Laboratory data

## FeS2
Experimental results
Grüneisen parameter: 1.47